| Crystal | Band-gap energy (eV) |
|---|---|
| Mo3P | 0 |
| Ca5(PO4)2(SiO4) | 5.16 |